Experimental results

Ag2Te (Ag2Te II (cubic), 523 K) by measurement -> density 7.986 g/cm³
CoCl2 (298 K) by measurement -> density 3.37 g/cm³
ZnCO3 (smithsonite) by measurement -> density 4.398 g/cm³
CuO by measurement -> density 6.49 g/cm³
La2Ti2O7 by measurement -> density 5.6 g/cm³
Tm (α, 293 K) by measurement -> density 9.33 g/cm³
Fe (polycrystal, rods) by measurement -> density 7.83 g/cm³
K2SnO3(H2O)3 by measurement -> density 3.2 g/cm³
AgCrSnS4 (polycrystal, cubic, directly measured, below X-ray density) by measurement -> density 4.61 g/cm³
NaAlSi2O6 (jadeite, natural sample, exact composition not known) by measurement -> density 3.333 g/cm³
O2 (solid, 55 K) by measurement -> density 1.33 g/cm³
Ag (fibre or wire) by measurement -> density 10.5 g/cm³
B (T-100 (tetragonal)) by measurement -> density 2.27 g/cm³
Ni0.8Fe0.2 (film, 15.3 nm film on glass) by measurement -> density 8.48 g/cm³
Na2Mg(CO3)2 (eitelite, calculated from X-ray cell) by measurement -> density 2.733 g/cm³
BeS (298 K) by measurement -> density 2.4 g/cm³